The valence and conduction bands of K3Li2Nb5O15 are separated by 3.2 eV.

Another example is K2BaSnS4, with a band gap of 3.09 eV.